formula & method & electron mobility [cm²/(V s)] \\
\hline
SrTiO3 (n-type doped, approximate) & experiment & 6 \\